As measured, Tl3.5(H3O)0.5H14(PO4)8(H2O)4 is found to have a monoclinic angle β of 90.17 °.
As measured, Li3TaO4 (β (low-temperature)) is found to have a monoclinic angle β of 116.87 °.
NbS2Cl2 (NbS2Cl2 type, monoclinic, C2/m cell) was studied experimentally, and its monoclinic angle β equals 111.07 °.
As measured, Sr2YRuO6 (rock-salt-ordered double perovskite) is found to have a monoclinic angle β of 90.21 °.
As measured, K2HfF6 is found to have a monoclinic angle β of 90.56 °.
As measured, CePO4 (monazite) is found to have a monoclinic angle β of 103.5 °.
As measured, PtTe (PtTe type, monoclinic) is found to have a monoclinic angle β of 108.98 °.
RuAsSe (arsenopyrite type, 298 K) was studied experimentally, and its monoclinic angle β equals 112.7 °.
TlAg(PO3)2 was studied experimentally, and its monoclinic angle β equals 96.13 °.
As measured, ReCl4 (monoclinic, Re2Cl9 pairs in chains) is found to have a monoclinic angle β of 93.17 °.
CuBaSiTe3 (monoclinic) was studied experimentally, and its monoclinic angle β equals 122.02 °.
Ce3Br(SiS4)2 (monoclinic) was studied experimentally, and its monoclinic angle β equals 97.28 °.
NaMg4(Si6O15OH)(OH)2 was studied experimentally, and its monoclinic angle β equals 106.9 °.
As measured, Na2HPO4(H2O)12 (I2/c setting) is found to have a monoclinic angle β of 108.88 °.
Gd3Br(SiS4)2 was studied experimentally, and its monoclinic angle β equals 99.26 °.
Na4B10O17(H2O)5 (monoclinic, 298 K) was studied experimentally, and its monoclinic angle β equals 91.05 °.
Ga3LaSnS7 (monoclinic) was studied experimentally, and its monoclinic angle β equals 115.69 °.
As measured, CuAlAsO5 (urusovite) is found to have a monoclinic angle β of 99.79 °.
BaTi(S2O7)3 was studied experimentally, and its monoclinic angle β equals 93.154 °.
As measured, Y4Al2O9 is found to have a monoclinic angle β of 108.53 °.
Sm2O2SO4 (powder) was studied experimentally, and its monoclinic angle β equals 107.27 °.
As measured, KSb (monoclinic) is found to have a monoclinic angle β of 115.1 °.
Ca2Co(AsO4)2(H2O)2 (roselite) was studied experimentally, and its monoclinic angle β equals 107.42 °.
As measured, K1.46Sn3.09Bi7.45Se15 is found to have a monoclinic angle β of 98.55 °.
TbFeO3 (distorted perovskite, pseudo-monoclinic perovskite subcell; true cell orthorhombic) was studied experimentally, and its monoclinic angle β equals 93 °.
As measured, Cu2O(SO4) (dolerophanite, 298 K) is found to have a monoclinic angle β of 122.29 °.
Pu (β, phase stable above 125 C) was studied experimentally, and its monoclinic angle β equals 92.13 °.
Ca0.07Ho1.86O2.86 (B-type rare-earth oxide) was studied experimentally, and its monoclinic angle β equals 100.4 °.
As measured, Fe6(PO4)4(OH)5(H2O)6 (beraunite) is found to have a monoclinic angle β of 93.62 °.
As measured, PdP2 (I-centred cell setting (I2/a)) is found to have a monoclinic angle β of 111.8 °.
As measured, Mg2La4Ti3Si4O22 (perrierite) is found to have a monoclinic angle β of 113.85 °.
Sr2MnGaO5.41 (monoclinic anion-ordered superstructure cell) was studied experimentally, and its monoclinic angle β equals 108.57 °.